compound	unit cell (lab-measured)
BaPdF4 (I4/mcm, KBrF4 type)	a = 6.12 Å, c = 10.981 Å
Na2UO4 (orthorhombic)	a = 5.72 Å, b = 9.74 Å, c = 3.49 Å
ZrN (Fm-3m, NaCl type)	a = 4.576 Å
MoB2 (hexagonal)	c = 3.113 Å
NaCaMn3Si5O14(OH) (marsturite, triclinic cell, chains parallel to [110])	a = 7.7 Å, c = 6.78 Å
Sm2Co3Ga9 (Y2Co3Ga9 type)	a = 12.819 Å, b = 7.401 Å, c = 9.491 Å
PbThO3 (perovskite, monoclinic pseudocubic doubled cell, 8 formulas)	a = 8.95 Å
Mg6Fe2CO3(OH)16(H2O)4 (R-3m, pyroaurite)	a = 6.19 Å, c = 46.54 Å